HfO2 (ceramic, monoclinic, 298 K) by measurement -> Young's modulus 246 GPa
Pd (298 K) by measurement -> Young's modulus 124 GPa